## ReAl6
Experimental results
density: 5.1 g/cm³

## B (fiber)
Experimental results
density: 2.36 g/cm³

## KAlSi3O8 (orthoclase, specific gravity of mineral)
Experimental results
density: 2.6 g/cm³

## MgTiO3 (R-3, geikielite)
Experimental results
density: 3.85 g/cm³

## Sm (R-3m, trigonal)
Experimental results
density: 7.53 g/cm³

## FeTiO3 (R-3, ilmenite, from specific gravity)
Experimental results
density: 4.72 g/cm³

## DyFeO3 (Pnma, orthorhombic perovskite)
Experimental results
density: 7.84 g/cm³

## ZnS (Ag-activated, small amount)
Experimental results
density: 4.1 g/cm³

## Na8K2(SO4)5 (aphthitalite)
Experimental results
density: 2.71 g/cm³

## PbCrO4 (P21/c, crocoite, from unit cell)
Experimental results
density: 6.1 g/cm³

## Cu1.60S (geerite)
Experimental results
density: 5.61 g/cm³

## Zn (hexagonal)
Experimental results
density: 7.13 g/cm³

## BaPo (Fm-3m, halite type)
Experimental results
density: 6.3 g/cm³

## PuBr3 (orthorhombic)
Experimental results
density: 6.71 g/cm³

## Fe0.92O (wustite, 298 K)
Experimental results
density: 5.681 g/cm³

## Mo2C (directly measured density)
Experimental results
density: 9.18 g/cm³

## RhAsSe (pyrite type, 298 K)
Experimental results
density: 8.16 g/cm³

## GeSe2 (amorphous, 293 K)
Experimental results
density: 4.16 g/cm³

## BaSr0.5Re0.5O3 (perovskite, from unit-cell volume)
Experimental results
density: 6.98 g/cm³

## SiO2 (P3221, quartz, calculated from measured cell, 296 K)
Experimental results
density: 2.65 g/cm³

## CdCl2 (given as relative density)
Experimental results
density: 4.05 g/cm³

## ZrB12 (cubic, from X-rays)
Experimental results
density: 3.63 g/cm³

## PbSeO3 (monoclinic, 298 K)
Experimental results
density: 7 g/cm³

## Mn3O4
Experimental results
density: 4.83 g/cm³